## Ta (film, about 1 um sputtered coating on stainless steel)
Experimental results
Young's modulus: 127 GPa